{"formula": "BN (ceramic, hexagonal, hot-pressed, perpendicular to pressing direction, 1173 K)", "source": "experimental", "thermal conductivity [W/(m K)]": 26.4}
{"formula": "Fe (Fm-3m, γ, 1400 K)", "source": "experimental", "thermal conductivity [W/(m K)]": 31.2}
{"formula": "(LaS)1.20CrS2 (polycrystal, misfit layered, lattice part, textured sintered sample, out-of-plane, along c, 950 K)", "source": "experimental", "thermal conductivity [W/(m K)]": 0.84}
{"formula": "AlN (film, MOCVD films on sapphire, 3-22 um thick, 298 K)", "source": "experimental", "thermal conductivity [W/(m K)]": 320}